Laboratory data

- ZnSe (F-43m, sphalerite): piezoelectric coefficient d14 (measured) 1.1 pC/N